For Na3Sb, the band gap is approximately 1.1 eV.

The band gap in Na2KSb amounts to 1.0 eV.

CeAuSb2 is a metal (E_g = 0 eV).

InSb is characterized by a band gap of 0.17 eV.